Values from experiment

formula & method & heat of fusion [kcal/mol] \\
\hline
K & experiment & 0.55 \\
Te (hexagonal) & experiment & 4.18 \\